Measured properties

Ce3Al (for Ce) by measurement -> effective paramagnetic moment 2.52 μB